Laboratory data

## Bi (powder, relative to water = 1, a few degrees above 0 C)
Experimental results
heat capacity: 25 J/(mol K)

## Nb (273 to 373 K)
Experimental results
heat capacity: 23 J/(mol K)